Reported measurements

CuS (hP12) | measured | unit cell a = 3.77 Å
Na2Sn(OH)6 (hexagonal) | measured | unit cell a = 5.96 Å, c = 14.13 Å
Bi2Sr2CuO6 (oxygen content 6±δ) | measured | unit cell a = 5.36 Å, b = 5.37 Å, c = 24.37 Å
PrFeO3 (GdFeO3 type) | measured | unit cell a = 5.5 Å, b = 5.58 Å, c = 7.81 Å
ZrSe3 (Se3Zr type) | measured | unit cell a = 5.42 Å, b = 3.76 Å
H (Fm-3m, α, fcc, solid H2, below -271.9 C) | measured | unit cell a = 5.34 Å
Fe (Im-3m, bcc, high-temperature, high-temperature phase, stable above 1391 °C) | measured | unit cell a = 2.93 Å
Ga (orthorhombic, A11) | measured | unit cell a = 4.52 Å, b = 7.66 Å, c = 4.53 Å